{"formula": "Be (P63/mmc, hcp, annealed, 300 K)", "source": "lab-measured", "Young's modulus [GPa]": 318}
{"formula": "Cu (polycrystal, 99.98% Cu, 75 K)", "source": "lab-measured", "Young's modulus [GPa]": 117}